Task: give the experimental result for ZrO2 (powder, monoclinic, surface enthalpy, anhydrous surface, from nanoparticles).
Answer: mean surface energy 3.4 J/m²

Task: give the experimental result for Fe (solid-vapor surface).
Answer: mean surface energy 1.9 J/m²

Q: What mean surface energy has been measured for Ni (crystal-vapor)?
A: 2.3 J/m².

Task: give the experimental result for Al2O3 (face).
Answer: mean surface energy 0.91 J/m²

Q: What mean surface energy has been measured for In (generally measured just below the melting point)?
A: 0.63 J/m².

Q: What mean surface energy has been measured for Au (in He, 1300 K)?
A: 1.4 J/m².

Q: What mean surface energy has been measured for ZrO2 (amorphous, surface enthalpy, derived from experimental data)?
A: 0.7 J/m².

Task: give the experimental result for Au (solid, extrapolated to melting point, 1336 K).
Answer: mean surface energy 1.4 J/m²